Values from experiment

Tl (hexagonal, 298 K) by measurement -> heat capacity 26.4 J/(mol K)
Ce (III) by measurement -> heat capacity 25.9 J/(mol K)